Laboratory data

RhP2 by measurement -> density 6.119 g/cm³